{"formula": "BaF2 (298 K)", "source": "measured", "formation enthalpy [kcal/mol]": -287}